composition, source, cohesive energy [kJ/mol]
"W (Im-3m, bcc, heat of sublimation at 298 K, 298 K)", experimental, 859.8
Nd (enthalpy of sublimation), experimental, 327.6
"Ir (heat of atomization at 298 K, 298 K)", experimental, 690
Au, experimental, 368.4
Os (sublimation enthalpy to atoms), experimental, 787
"Ni (standard enthalpy of atomization, not 0 K)", experimental, 430
"Co (heat of sublimation at 25 C, 298 K)", experimental, 425
Nd (enthalpy of atomisation), experimental, 327.6
Tm (enthalpy of formation of monatomic gas), experimental, 232
"Bi (standard enthalpy of atomisation, 298 K)", experimental, 207.1
"Au (atomisation enthalpy at 298 K, 298 K)", experimental, 368
"Ta (atomization enthalpy at 25 C, 298 K)", experimental, 782
"Nb (enthalpy of atomisation, 298 K)", experimental, 724
Ge (enthalpy of atomization), experimental, 377
Pu (enthalpy of atomisation), experimental, 342
Ir (sublimation enthalpy to atoms), experimental, 669
"Sn (tetragonal, heat of atomization at 298 K, 298 K)", experimental, 302
"Sc (sublimation enthalpy at 25 C, 298 K)", experimental, 377.8
Na (atomisation enthalpy), experimental, 107.32
"Ba (enthalpy of atomization from standard state, 298 K)", experimental, 182
"Ar (solid, enthalpy of sublimation at the melting temperature)", experimental, 7.5
"K (atomisation enthalpy at 298 K, from the element's standard state, 298 K)", experimental, 89.62
"Os (sublimation enthalpy at 298 K, 298 K)", experimental, 787
"Ga (orthorhombic, atomization enthalpy at 298 K, 298 K)", experimental, 277